Reported measurements

Experiment gives BeAl2O4 (chrysoberyl) a unit cell of b = 9.39 Å, c = 5.47 Å. Experiments find that Al2LiMn3O9(H2O)3 (lithiophorite, monoclinic, natural crystal, subcell without superstructure) has a unit cell of a = 5.06 Å, b = 2.91 Å, c = 9.55 Å. Experiments find that NaSbF4 has a unit cell of a = 8.06 Å, b = 5.52 Å, c = 8.56 Å. Experiments find that Cr5Si3 (T1 tetragonal) has a unit cell of a = 9.188 Å, c = 4.65 Å. Experiments find that W2B (tetragonal) has a unit cell of c = 4.7 Å. Experiments find that Y (Im-3m, β, bcc, phase stable above 1485 C) has a unit cell of a = 4.11 Å. Experiment gives GdSr2RuCu2O8 (P4/mmm, powder, tetragonal Gd-1212) a unit cell of a = 3.84 Å, c = 11.57 Å. Experiments find that Cs3Sb2Cl9 (hexagonal, Cs3As2Cl9 type) has a unit cell of a = 7.61 Å, c = 9.32 Å. Experiments find that DyAlO3 (orthorhombic) has a unit cell of a = 5.205 Å, b = 5.317 Å, c = 7.395 Å. Experiment gives MnNi (face-centred tetragonal) a unit cell of c = 3.547 Å. Experiments find that FeO (Fm-3m, rock-salt (B1)) has a unit cell of a = 4.341 Å. Experiment gives Pb3UO6 a unit cell of a = 13.71 Å, b = 12.36 Å, c = 8.21 Å.